Band gap
- NbRuSi: 0 eV
- RuSb2Te: 1.2 eV
- Ru2Si3 (orthorhombic): 1.08 eV
- diytterbium trisulfide: 2.38 eV
- dilanthanum trisulfide (La2S3): 2.8 eV
- MnTa4S8: 0 eV